composition & method & unit cell \\
\hline
U (tetragonal, 993 K) & experiment & a = 10.763 Å, c = 5.652 Å \\
NaAl11O17 (P63/mmc, β-alumina, about 25% excess soda) & experiment & a = 5.594 Å, c = 22.53 Å \\
Sm0.8Bi1.2O3 (Fm-3m, fluorite) & experiment & a = 5.518 Å \\
LiVSe2 (along c) & experiment & c = 6.356 Å \\
PuF3 (DO6, small cell, a smaller by sqrt(3)) & experiment & a = 4.09 Å, c = 7.25 Å \\
O2 (R-3m, β) & experiment & a = 3.307 Å, c = 11.256 Å \\
Fe2F5(H2O)2 (inverse weberite, 298 K) & experiment & b = 10.897 Å \\
RuAsTe (arsenopyrite type, 298 K) & experiment & b = 6.302 Å \\